| formula | formation enthalpy [kJ/mol], experimental |
|---|---|
| Tm(NO3)3(H2O)4 (tetrahydrate) | -2425 |